formula, source, bond length [Å]
"TiCl4(POCl3) (Pbca, chlorine-bridged dimer, Ti to phosphoryl oxygen, for Ti-O)", experimental, 2.1
"Zn (P63/mmc, hcp, for Zn-Zn, in the basal plane)", experimental, 2.6648
"Ti0.925Zr0.075O2 (P42/mnm, ceramic, rutile, average over the octahedron's bonds, for Ti-O)", experimental, 1.9699
"NaPb (tI64, for Pb-Pb)", experimental, 3.146
"K2S3 (Cmc21, for S-S)", experimental, 2.083
"CaAl4O7 (C2/c, shortest, for Ca-O)", experimental, 2.332
"LaPd3S4 (Pm-3n, powder, NaPt3O4 type, for La-S)", experimental, 2.9184
"Er4C2I6 (Pnnm, shortest Er-I distance, for Er-I, 293 K)", experimental, 3.0483
"MgSO4(H2O)4 (water 2, H2, for O-H)", experimental, 0.93
"ThSiO4 (thorite, mean over SiO4 tetrahedron, for Si-O)", experimental, 1.635
"Na2CO3 (β, for Na-O)", experimental, 2.333
"Ne (fcc, for Ne-Ne)", experimental, 3.2